{"formula": "Li2GeO3 (orthorhombic, 293 K)", "source": "experimental", "elastic constant C22 [GPa]": 120}
{"formula": "BaSO4 (barite, 298 K)", "source": "experimental", "elastic constant C22 [GPa]": 78.42}
{"formula": "NaAlSi3O8 (low albite, triclinic; x2 parallel to b, x1 perpendicular to b and c)", "source": "experimental", "elastic constant C22 [GPa]": 183.5}
{"formula": "Ga2O3 (β, 298 K)", "source": "experimental", "elastic constant C22 [GPa]": 359}
{"formula": "HIO3 (293 K)", "source": "experimental", "elastic constant C22 [GPa]": 54.5}
{"formula": "Mg1.8Fe0.2SiO4 (olivine, 700 K)", "source": "experimental", "elastic constant C22 [GPa]": 184.6}
{"formula": "MgSiO3 (perovskite, adiabatic, 298 K)", "source": "experimental", "elastic constant C22 [GPa]": 537}
{"formula": "KB5O8(H2O)4 (293 K)", "source": "experimental", "elastic constant C22 [GPa]": 35.9}
{"formula": "SiO2 (coesite, 298 K)", "source": "experimental", "elastic constant C22 [GPa]": 230.4}
{"formula": "Bi2Sr2CaCu2O8 (error above 10%, 298 K)", "source": "experimental", "elastic constant C22 [GPa]": 125.2}
{"formula": "U (alpha, 293 K)", "source": "experimental", "elastic constant C22 [GPa]": 199.83}
{"formula": "CaMgSiO4 (monticellite (olivine), 298 K)", "source": "experimental", "elastic constant C22 [GPa]": 150}
{"formula": "LiNbO3 (298 K)", "source": "experimental", "elastic constant C22 [GPa]": 203}
{"formula": "(NH4)2SO4", "source": "experimental", "elastic constant C22 [GPa]": 29.7}
{"formula": "HIO3 (orthorhombic, 293 K)", "source": "experimental", "elastic constant C22 [GPa]": 54.5}
{"formula": "SrCO3 (strontianite (aragonite type), 298 K)", "source": "experimental", "elastic constant C22 [GPa]": 106.4}
{"formula": "MgSiO3 (enstatite, orthorhombic pyroxene, 298 K)", "source": "experimental", "elastic constant C22 [GPa]": 178}
{"formula": "SbSI (paraelectric phase I, listed as constant-D stiffness, paraelectric phase, 295 K)", "source": "experimental", "elastic constant C22 [GPa]": 32.7}
{"formula": "Al2SiO4F2 (topaz, 298 K)", "source": "experimental", "elastic constant C22 [GPa]": 349}
{"formula": "BiB3O6 (α, 298 K)", "source": "experimental", "elastic constant C22 [GPa]": 47}
{"formula": "(NH4)2BeF4 (230 K)", "source": "experimental", "elastic constant C22 [GPa]": 23.17}
{"formula": "Al5SiO9.5 (mullite, 298 K)", "source": "experimental", "elastic constant C22 [GPa]": 245}
{"formula": "Gd2(MoO4)3 (orthorhombic, point group mm2)", "source": "experimental", "elastic constant C22 [GPa]": 71}
{"formula": "CaSO4 (orthorhombic, 298 K)", "source": "experimental", "elastic constant C22 [GPa]": 184.5}